Values from experiment

## Sb (calorimetric)
Experimental results
Debye temperature: 200 K

## SN (low-temperature limit, below about 5 K; chain polymer (SN)x, oriented fibre bundle, calorimetric)
Experimental results
Debye temperature: 143 K

## Cd (at T about half the Debye temperature, calorimetric)
Experimental results
Debye temperature: 165 K

## Ba (low-temperature limit, T to 0 K, calorimetric)
Experimental results
Debye temperature: 110 K

## CaF2 (from specific heat between half and 1.5 times theta, calorimetric)
Experimental results
Debye temperature: 470 K

## W (polycrystal, calculated from measured polycrystalline elastic constants, elastic)
Experimental results
Debye temperature: 372 K

## Gd (fitted where Cv is about half the Dulong-Petit value, calorimetric)
Experimental results
Debye temperature: 152 K

## Mo (low-temperature limit (0 K), calorimetric)
Experimental results
Debye temperature: 425 K

## KCN (Fm-3m, NaCl type, elastic)
Experimental results
Debye temperature: 123 K

## Cu (from electrical resistivity, resistivity)
Experimental results
Debye temperature: 333 K

## Pt (from compressibility, density and Poisson's ratio, isotropic, elastic)
Experimental results
Debye temperature: 226 K

## Li2Pt3B (P4332, cubic, low-temperature fit above Tc, calorimetric)
Experimental results
Debye temperature: 228 K

## C (graphite, low-temperature T^3 law, calorimetric)
Experimental results
Debye temperature: 420 K

## Sr (elastic)
Experimental results
Debye temperature: 133 K

## Sn (β, white, 0 K)
Experimental results
Debye temperature: 196 K

## Co2SiO4 (elastic, 500 K)
Experimental results
Debye temperature: 545 K